Values from experiment

By experiment, one obtains for Hg (solid, along c, 86 K) a thermal conductivity of 39.7 W/(m K).

By experiment, one obtains for In a thermal conductivity of 85.4 W/(m K).

Measurements on Co (673 K) yield a thermal conductivity of 63.71 W/(m K).

Measurements on BN (ceramic, hot-pressed, perpendicular to pressing direction, 773 K) yield a thermal conductivity of 30 W/(m K).

Measurements on Au (Fm-3m, fcc, 273 K) yield a thermal conductivity of 314.4 W/(m K).

By experiment, one obtains for Ge (Fd-3m, diamond) a thermal conductivity of 62.8 W/(m K).

By experiment, one obtains for Cu (99.9% pure, 273 K) a thermal conductivity of 385 W/(m K).

By experiment, one obtains for TiN0.79 (ceramic, 88-90% dense, 1800 K) a thermal conductivity of 26 W/(m K).